- PrVO4 (I41/amd, zircon): unit cell (experimental) a = 7.367 Å, c = 6.468 Å
- Co2C (Co2N type, orthorhombic): unit cell (experimental) b = 4.463 Å
- FeCr2O4 (Fd-3m, chromite): unit cell (experimental) a = 8.344 Å
- Zr2Zn (I4/mmm, MoSi2 type): unit cell (experimental) a = 3.3 Å, c = 11.26 Å
- ErCl3(H2O)6 (298 K): unit cell (experimental) a = 9.57 Å
- Ag1.7Pb1.05Mn1.45Sb5.80S12 (uchucchacuaite, orthorhombic): unit cell (experimental) a = 13 Å, b = 19.45 Å, c = 4.34 Å
- RuB2.1 (orthorhombic, approximate composition): unit cell (experimental) a = 4.645 Å, b = 2.865 Å, c = 4.045 Å
- Pb10(PO4)4(GeO4)2 (P63/m, apatite): unit cell (experimental) a = 9.891 Å, c = 7.338 Å
- Na3Pb2(SO4)3Cl (P63/m, caracolite): unit cell (experimental) a = 9.81 Å, c = 7.14 Å
- Cu2HgSnS4 (tetragonal): unit cell (experimental) c = 10.844 Å
- K2Cr2O7 (lopezite, triclinic): unit cell (experimental) a = 7.52 Å, b = 13.43 Å, c = 7.39 Å
- Ca2.34Mn0.36Fe0.3Si3O9 (bustamite, I-1 cell setting): unit cell (experimental) a = 9.994 Å, b = 10.946 Å, c = 7.231 Å
- Co(NH3)5(H2O)I3: unit cell (experimental) a = 10.81 Å
- Ba(Zn0.33Nb0.67)O3 (perovskite): unit cell (experimental) a = 4.094 Å
- V3Si (Pm-3n, A15): unit cell (experimental) a = 4.724 Å
- CaNi2 (Fd-3m, MgCu2 type): unit cell (experimental) a = 7.239 Å
- Al2SiO5 (powder, kyanite, 298 K): unit cell (experimental) a = 7.113 Å, b = 7.838 Å, c = 5.564 Å
- KO2 (Pa-3, α, pyrite type, 573 K): unit cell (experimental) a = 6.12 Å
- Gd0.1Ta0.3W0.7O3 (orthorhombic perovskite): unit cell (experimental) a = 5.354 Å, b = 5.394 Å, c = 3.8 Å
- Cu3Sn (ε): unit cell (experimental) a = 5.49 Å, b = 4.32 Å, c = 4.74 Å
- CaNaP3O9(H2O)3: unit cell (experimental) a = 14.923 Å, c = 10.148 Å
- KGa3(SO4)2(OH)6 (R-3m, powder, jarosite type, along a): unit cell (experimental) a = 7.24 Å
- ZrO2 (P42/nmc, tetragonal, high-temperature form): unit cell (experimental) a = 3.64 Å, c = 5.27 Å
- SrO (face-centred cubic): unit cell (experimental) a = 5.144 Å
- La(Cu0.78Mn0.22)11 (Ce(Mn0.55Ni0.45)11 type, Mn-rich end of homogeneity range): unit cell (experimental) a = 8.436 Å, c = 4.977 Å
- B2MgNi2.5 (P6222): unit cell (experimental) a = 4.887 Å, c = 8.789 Å
- H3BO3: unit cell (experimental) a = 7.04 Å, b = 7.04 Å, c = 6.56 Å
- AlO(OH) (α): unit cell (experimental) a = 4.4 Å, b = 9.4 Å
- Rb0.36Sn2.36Bi11.64Se20 (monoclinic): unit cell (experimental) a = 16.038 Å, b = 4.154 Å, c = 17.028 Å
- Co2FeSi (298 K): unit cell (experimental) a = 5.64 Å
- Mn3Si (A2): unit cell (experimental) a = 2.85 Å
- Hg3Se2Br2 (orthorhombic): unit cell (experimental) b = 9.75 Å